Laboratory data

Experiment gives KAl3Si3O10(OH)2 (muscovite, diffusion of water, for H2O) an activation energy of diffusion of 159 kJ/mol.
Experiment gives CeO2 (Fm-3m, fluorite, oxygen pressure 2.0e3 Pa, for O) an activation energy of diffusion of 73 kJ/mol.
Experiments find that Al2O3 (high temperature, for O) has an activation energy of diffusion of 636 kJ/mol.
Experiment gives Ag (dilute, below 1200 K, for Cd) an activation energy of diffusion of 175 kJ/mol.
Experiment gives Pu0.2Zr0.8 (εβ, intrinsic diffusion in concentration gradient, for Zr, 1023 to 1173 K) an activation energy of diffusion of 188.4 kJ/mol.
Experiment gives Fe0.703Ni0.297 (polycrystal, for W) an activation energy of diffusion of 324.1 kJ/mol.
Experiment gives Mo0.5Nb0.5 (chemical interdiffusion, for Mo, 2073 to 2438 K) an activation energy of diffusion of 573.6 kJ/mol.
Experiment gives Ge (for B) an activation energy of diffusion of 439.61 kJ/mol.
Experiment gives CsCl (for Xe, 740 to 920 K) an activation energy of diffusion of 83.5 kJ/mol.
Experiments find that Fe (polycrystal, for Fe, 1273 to 1573 K) has an activation energy of diffusion of 280.5 kJ/mol.
Experiment gives Sn (for Ni, in the basal plane, 393 to 473 K) an activation energy of diffusion of 54.2 kJ/mol.
Experiments find that Ag0.992Sn0.008 (for Ag, 893 to 1073 K) has an activation energy of diffusion of 168.3 kJ/mol.